Reported measurements

When Fe0.942Si0.058 (polycrystal, average high-angle boundary, free energy, 1373 K) is measured, the grain-boundary energy is 0.62 J/m².